Experimental results

HoMo6S8 (first-order transition from superconducting to normal ferromagnetic state, on cooling) | measured | Curie temperature 0.67 K
FeCr2S4 (sample containing Sn probe atoms) | measured | Curie temperature 162 K
Sr2FeMoO6 (ordered double perovskite, approximate) | measured | Curie temperature 415 K
Pd0.95Gd0.05 | measured | Curie temperature 3 K
Ni0.4Zn0.6Fe2O4 | measured | Curie temperature 490 K
HoMo6S8 (onset of ferromagnetic order on cooling, zero field) | measured | Curie temperature 0.6 K
Fe3GeTe2 (second transition to antiferromagnetic reported at 152 K) | measured | Curie temperature 214 K
Gd2Fe17 (P63/mmc, Th2Ni17 type) | measured | Curie temperature 476 K
Fe3Ge (Pm-3m, cubic L1_2 (ε1)) | measured | Curie temperature 755 K
GdScGe | measured | Curie temperature 348 K
YCo4B | measured | Curie temperature 382 K
Pr0.7Ca0.3MnO3 | measured | Curie temperature 105 K
Cd0.7Fe1.3SnS4 | measured | Curie temperature 123 K
Er (P63/mmc, hcp, onset of conical ferromagnetic phase) | measured | Curie temperature 18 K
Pt0.9Co0.1 (approximate) | measured | Curie temperature 210 K
NdRu2Ge2 (antiferromagnetic above, up to 21 K) | measured | Curie temperature 7 K